Reported measurements

| composition | volume thermal expansion coefficient [10⁻⁶/K], experimental |
|---|---|
| ZnFe2O4 (franklinite, 293 to 1100 K) | 20.87 |
| H2O (ice, 273 K) | 165 |